Measured properties

Experiments find that Tl2Ba2CaCu2O8 (film, 2212, zero-resistance temperature, thin film) has a superconducting temperature of 102 K.